| formula | refractive index, experimental |
|---|---|
| K2Mg5Si12O30 (at 589 nm, hexagonal, along c) | 1.55 |
| KFe3(SO4)2(OH)6 (at 589 nm, jarosite, along c, 298 K) | 1.715 |
| CaAl2O4 (at 589 nm, monoclinic, middle principal value) | 1.655 |
| Ca3Al2O6(H2O)6 (at 589 nm) | 1.605 |
| KAlSi3O8 (at 589 nm, orthoclase, middle principal value) | 1.527 |
| ZnSe (at 4300 nm) | 2.4 |
| RbHSO4 (P21/c, at 589 nm, monoclinic, middle principal value) | 1.473 |
| Na2Si2O5 (at 589 nm, natrosilite, middle principal value) | 1.517 |
| Na6Ca(CO3)(AlSiO4)6(H2O)2 (at 589 nm, cancrinite, single value) | 1.52 |
| Au (film, at 600 nm, evaporated on glass, annealed or aged) | 0.23 |
| FeO(OH) (at 589 nm, goethite) | 2.4 |
| NH4Br (Pm-3m, at 589 nm, B2) | 1.7108 |
| ZnO (at 589 nm, zincite) | 2.013 |
| (NH4)2SiF6 (Fm-3m, at 589 nm, cryptohalite, natural material) | 1.369 |
| MgSeO4(H2O)6 (at 589 nm, monoclinic, middle principal value) | 1.489 |
| CsClO4 (at 589 nm, orthorhombic, greatest principal value, 298 K) | 1.4804 |